Reported measurements

Experiment gives Cu2S (chalcocite, real part at 2.45 GHz, lossy mineral sample, 573 K) a static permittivity of 11.82.

Experiments find that Sr0.46Ba0.54Nb2O6 (along polar axis) has a static permittivity of 380.

Experiment gives CaCO3 (aragonite, along a, 298 K) a static permittivity of 9.14.

Experiments find that Na0.5K0.5NbO3 (ceramic, poled, perpendicular to poling axis, constant stress, low signal, 298 K) has a static permittivity of 938.